composition, source, cohesive energy [eV per atom]
Nd (hexagonal), experimental, 3.4
Pt (0 K), experimental, 5.9
"K2O (atomization enthalpy at 298 K, from measured heats, 298 K)", experimental, 2.7
Al2O3, experimental, 6.4